BaCl2(H2O)2 (at 589 nm, middle principal value, 298 K) was studied experimentally, and its refractive index equals 1.6.